Values from experiment

Experiment gives SiC (at 514.5 nm, hexagonal, in the basal plane, 298 K) a refractive index of 2.6771. Experiment gives SiO2 (at 589 nm, low-tridymite, synthetic, least principal value) a refractive index of 1.473. Experiment gives Al2O3 (corundum (ruby/sapphire)) a refractive index of 1.79. Experiments find that NaVO3 (Pnma, at 589 nm, β, metamunirite, least principal value) has a refractive index of 1.78.